Values from experiment

formula	melting point (experimental) [°C]
Pd0.3Ag0.7	1150
Co(NH3)2Cl2 (α)	273
Th2S3 (Pnma)	1957
NiO (NaCl type)	1960
CuBr	498
Pb5Bi12Se23 (incongruent)	700
TlCdCl3	436
Mo2B5 (hexagonal)	2210
GaMg2 (incongruent)	441
K1.46Sn3.09Bi7.45Se15 (monoclinic)	662
P (red, sublimes at 416 C)	597
Ag2FeSiTe4 (orthorhombic)	569